The band gap is 0.3 eV for Pr0.5Sr0.5MnO3 and 1.1 eV for LaMnO3.